Measured properties

By experiment, one obtains for CuInSe2 a unit cell of a = 5.773 Å, c = 11.55 Å.

Measurements on NaCa2.5(AlO2)6(SiO2)10(H2O)14 (garronite) yield a unit cell of a = 10 Å.

Measurements on PaC yield a unit cell of a = 5.057 Å.

Measurements on Pu31Rh20 (I4/mcm) yield a unit cell of a = 11.076 Å, c = 36.933 Å.

By experiment, one obtains for Os(NH3)5Cl3 a unit cell of a = 13.393 Å, b = 10.52 Å, c = 6.774 Å.

By experiment, one obtains for BaSi (CrB type) a unit cell of a = 5.042 Å, b = 11.97 Å, c = 4.142 Å.

Measurements on (NH4)2H3IO6 (R-3, phase I, trigonal, 298 K) yield a unit cell of a = 6.928 Å, c = 11.159 Å.

By experiment, one obtains for La5Si3 (I4/mcm, Cr5B3 type) a unit cell of a = 7.953 Å, c = 14.04 Å.

Measurements on Cd2Nb2O7 (cubic, romeite type) yield a unit cell of a = 10.372 Å.

Measurements on Rb3H(SeO4)2 yield a unit cell of a = 10.475 Å, b = 6.09 Å, c = 15.418 Å.

By experiment, one obtains for YbFeZn4O7 (P63/mmc, (1,4)-type) a unit cell of a = 3.347 Å, c = 32.45 Å.

Measurements on SrHg2 (P6/mmm, AlB2 type) yield a unit cell of a = 4.929 Å, c = 3.869 Å.

Measurements on CoAs3 (Im-3, skutterudite) yield a unit cell of a = 8.2 Å.

Measurements on TiN (Fm-3m, NaCl type) yield a unit cell of a = 4.22 Å.

By experiment, one obtains for TaFe2 (P63/mmc, C14) a unit cell of a = 4.816 Å, c = 7.868 Å.

By experiment, one obtains for ZnSO4(H2O) (gunningite) a unit cell of a = 6.925 Å, b = 7.591 Å, c = 7.635 Å.

Measurements on V61Ti14Si25 (Pm-3n, Cr3Si type, solid solution saturated at 800 C) yield a unit cell of a = 4.762 Å.

By experiment, one obtains for Ca2Er8(SiO4)6O2 (P63/m, apatite) a unit cell of a = 9.33 Å, c = 6.75 Å.

Measurements on LiBaVF6 (LiBaCrF6 type) yield a unit cell of a = 5.468 Å, b = 10.4 Å, c = 8.535 Å.

Measurements on MgF2 (tetragonal, 298 K) yield a unit cell of a = 4.623 Å, c = 3.052 Å.

By experiment, one obtains for Gd5Ge2Si1.2Sn0.8 (powder, Gd5Si4 type, orthorhombic type I, 100 K) a unit cell of a = 7.567 Å, b = 14.903 Å, c = 7.866 Å.

Measurements on Se (hexagonal) yield a unit cell of a = 4.364 Å, c = 4.965 Å.

By experiment, one obtains for LiAlGeO4 (Fd-3m, spinel, high-pressure high-temperature phase) a unit cell of a = 8 Å.

By experiment, one obtains for Ce2S3 (film, orthorhombic, after 500 Gy gamma irradiation) a unit cell of a = 7.639 Å, b = 15.988 Å.